[measured] Eu0.95Fe4Sb12 (Im-3, polycrystal, filled skutterudite, 2.3 K): magnetic order = ferrimagnetic